Experimental results

Fe2O3 (hematite, theoretical, from X-ray diffraction, 298 K) | experimental | density 5.274 g/cm³
Mg2Al4Si5O18 | experimental | density 2.51 g/cm³
RuS2 (powder, black precipitate from aqueous solution) | experimental | density 6.14 g/cm³
Na2SO4 (orthorhombic) | experimental | density 2.7 g/cm³